V0.8Nb0.2 (intrinsic diffusion coefficient, for V, 1677 to 2023 K) by measurement -> activation energy of diffusion 60.5 kcal/mol
Sn (for Sb, in the basal plane, 463 to 499 K) by measurement -> activation energy of diffusion 29.4 kcal/mol
GaAs (F-43m, zinc blende, for Zn, 933 to 1253 K) by measurement -> activation energy of diffusion 56 kcal/mol
Na (Im-3m, bcc, low-temperature term of two-exponential fit, for Na) by measurement -> activation energy of diffusion 8.4 kcal/mol
LiNbO3 (for Li, along c, 1203 to 1398 K) by measurement -> activation energy of diffusion 68.17 kcal/mol
Ag (polycrystal, for In, 1043 to 1213 K) by measurement -> activation energy of diffusion 41.79 kcal/mol
InAs (F-43m, zinc blende, for Zn, 873 to 1173 K) by measurement -> activation energy of diffusion 27 kcal/mol
Ag0.7Zn0.3 (polycrystal, for Zn, 773 to 973 K) by measurement -> activation energy of diffusion 35.2 kcal/mol
Au0.2Ni0.8 (polycrystal, for Ni) by measurement -> activation energy of diffusion 49.2 kcal/mol
Li (polycrystal, for Na, 325 to 449 K) by measurement -> activation energy of diffusion 12.61 kcal/mol
Al (Fm-3m, fcc, 0.84 at% Zn, for Zn, 688 to 828 K) by measurement -> activation energy of diffusion 27.8 kcal/mol
Fe0.992Al0.008 (for Fe, 973 to 1173 K) by measurement -> activation energy of diffusion 53 kcal/mol
Co0.799Ni0.201 (for Ni, 1333 to 1519 K) by measurement -> activation energy of diffusion 65.7 kcal/mol
Al0.9624Zn0.0376 (polycrystal, for Zn, 613 to 893 K) by measurement -> activation energy of diffusion 27.93 kcal/mol
Pb (high temperature, infinite dilution, for Cu) by measurement -> activation energy of diffusion 8 kcal/mol
CoO (cation-deficient Co1-yO, at oxygen pressure 6.58e-4 atm, for Co, 1223 to 1573 K) by measurement -> activation energy of diffusion 39.6 kcal/mol
Nb (Im-3m, bcc, high-temperature term of two-exponential fit, for Nb) by measurement -> activation energy of diffusion 104.6 kcal/mol
Mg (polycrystal, for Fe, 673 to 873 K) by measurement -> activation energy of diffusion 21.2 kcal/mol
CoAl2O4 (for Co, 1273 to 1673 K) by measurement -> activation energy of diffusion 85 kcal/mol
Nb0.15Zr0.85 (polycrystal, for Zr, 1473 to 1773 K) by measurement -> activation energy of diffusion 50.5 kcal/mol
Mg2SiO4 (forsterite, self-diffusion, independent of oxygen partial pressure, for O) by measurement -> activation energy of diffusion 77 kcal/mol
Al (chemical diffusion, 0.5 at% Ag, for Ag, 773 to 868 K) by measurement -> activation energy of diffusion 28.8 kcal/mol
Ni (polycrystal, for Be, 1293 to 1673 K) by measurement -> activation energy of diffusion 46.2 kcal/mol
Cu (for Ni, 1015 to 1349 K) by measurement -> activation energy of diffusion 56.5 kcal/mol
U (Im-3m, γ (bcc), high-temperature linear part of Arrhenius plot, for Cr) by measurement -> activation energy of diffusion 24.46 kcal/mol
Cu (interdiffusion, zero Si limit, for Si, 973 to 1073 K) by measurement -> activation energy of diffusion 40 kcal/mol
ZrSiO4 (zircon, natural zircon from granodiorite, intrinsic range, above about 300 C, for He) by measurement -> activation energy of diffusion 34.4 kcal/mol
Ni (chemical diffusion, below 1 at% Si, for Si, 1393 to 1573 K) by measurement -> activation energy of diffusion 61.7 kcal/mol
KMg3AlSi3O10(OH)2 (phlogopite, natural crystal with 4% annite, under hydrothermal pressure, for Ar, 873 to 1173 K) by measurement -> activation energy of diffusion 57.9 kcal/mol
Pd0.9Cu0.1 (for T) by measurement -> activation energy of diffusion 5.4 kcal/mol
Zr (polycrystal, β, for Zr, 1373 to 1773 K) by measurement -> activation energy of diffusion 30.1 kcal/mol
Mo (volume diffusion, for W) by measurement -> activation energy of diffusion 113 kcal/mol